In the laboratory, Al2O3 shows a cohesive energy of 6.39 eV per atom.
In the laboratory, Zr (extrapolated to 0 K) shows a cohesive energy of 6.17 eV per atom.
According to lab measurements, Si (Fd-3m, diamond structure) has a cohesive energy of 4.63 eV per atom.